Measured properties

By experiment, one obtains for NaHoS2 (R-3m, α-NaFeO2 type) a unit cell of a = 3.949 Å, c = 19.86 Å. By experiment, one obtains for Bi2Sr2CaCu2O8 (ceramic, 2212, nominal composition, oxygen content not determined) a unit cell of a = 5.431 Å, b = 5.412 Å, c = 30.78 Å. By experiment, one obtains for Ba3MnTa2O9 (ceramic, hexagonal perovskite, 298 K) a unit cell of a = 5.814 Å, c = 7.156 Å. Measurements on Ru(NH3)5N2Br2 (cubic) yield a unit cell of a = 10.41 Å. By experiment, one obtains for CuIn3Se5 (I-42m, stannite type) a unit cell of a = 5.751 Å, c = 11.522 Å. Measurements on MnS (P63mc, red, wurtzite) yield a unit cell of a = 3.986 Å, c = 6.44 Å. By experiment, one obtains for Al4.58V0.14Si1.29O9.71 (mullite, 3.5 wt% V2O4) a unit cell of a = 7.551 Å, b = 7.698 Å, c = 2.894 Å. By experiment, one obtains for SnBi4Se7 (trigonal) a unit cell of c = 38.934 Å. By experiment, one obtains for NaBrO3 (gamma-irradiated to 22.49 Mrad) a unit cell of a = 6.711 Å. By experiment, one obtains for Fe3Al4(PO4)4(OH)6(H2O)2 (gormanite) a unit cell of a = 11.76 Å, b = 5.1 Å, c = 13.57 Å. By experiment, one obtains for Mo2Zr (Fd-3m, MgCu2 type, as-cast alloy) a unit cell of a = 7.59 Å. By experiment, one obtains for CaWO4 (I41/a, scheelite) a unit cell of a = 5.25 Å, c = 11.39 Å.